Values from experiment

Mn (enthalpy of atomisation at 298 K, 298 K) by measurement -> cohesive energy 284.5 kJ/mol